formula, source, thermal conductivity [W/(m K)]
W (100 K), lab-measured, 214
"N2 (solid, at the triple point, 63.15 K)", lab-measured, 0.19
Ba (150 K), lab-measured, 20.5
"Al (commercial purity, 298 K)", lab-measured, 221.9
"Dy (along c, 150 K)", lab-measured, 8.7
"Cu (RRR=300, 80 K)", lab-measured, 551
"SiO2 (amorphous, fused silica, 200 K)", lab-measured, 1.14
"LiSrAlF6 (P-31c, Cr3+-doped laser crystal, along c)", lab-measured, 3.3